composition	second-harmonic coefficient (measured) [pm/V]
LiNbO3 (d33)	-25
LaBGeO5 (at 1064 nm, d31)	0.41
LiNbO3 (at 1058 nm, d31, stoichiometric melt, Li/Nb = 1.000)	-4.64
LiB3O5 (d31)	0.67
RbTiOPO4 (mm2, d32, fundamental 1064 nm where available)	3.8
KNbO3 (at 1064 nm, d33)	19.6
CdS (at 1548 nm, d15)	8
TlIO3 (at 1064 nm, d15, relative to LiIO3 d33)	3.49
KH2PO4 (at 1064 nm, d36)	0.41
ZnTe (F-43m, at 10600 nm, zincblende, d14)	80
BaB2O4 (at 1064 nm, d33)	0.04
MgBaF4 (at 1064 nm, orthorhombic, d31)	0.0248
K3Li2Nb5O15 (d15)	6.3
BaMgF4 (at 1064 nm, d24)	0.025
NH4H2PO4 (at 694.3 nm, d36)	0.48
CsB3O5 (d14)	1.08
YAl3(BO3)4 (R32, d11)	1.3
Li2B4O7 (tetragonal, d31)	0.12
NH4H2PO4 (I-42d, I (tetragonal), d36, absolute value)	0.53
Ag3AsS3 (R3c, at 10600 nm, proustite, d15)	10.8
GaSe	54
CdSe (at 10600 nm, hexagonal, 6mm, d33)	36
LiNbO3 (at 1064 nm, d33, Li/Nb = 0.946 (congruent melt), relative to quartz d11)	-29.7
BiB3O6 (at 1079.5 nm, d22)	2.53
CuBr (F-43m, at 1060 nm, zincblende, d14)	9.2
K3Li2Nb5O15 (at 1064.2 nm, d33, relative to quartz d11)	10.5
KNbO3 (at 1064 nm, d15, relative measurement)	9.2
LiNbO3 (R3c, d22)	2.6
LiNbO3 (at 1064 nm, d31, congruent (Li/Nb = 0.946))	-4.35
GaAs (d36 (= d14 = d25))	90.1
NaBrO3 (at 694.3 nm, cubic, d14)	0.19
CdS (at 1313 nm, d31)	8.3